Reported measurements

- I2 (orthorhombic, 298 K): standard entropy (experimental) 116.1 J/(mol K)